Reported measurements

Experiment gives EuTe (Fm-3m, rock-salt, 298 K) a standard entropy of 113.8 J/(mol K). Experiment gives Sb2O3 (298 K) a standard entropy of 141.1 J/(mol K).